Reported measurements

Ni (standard conditions) | lab-measured | heat capacity 25.8 J/(mol K)
Ni (294 to 372 K) | lab-measured | heat capacity 26.62 J/(mol K)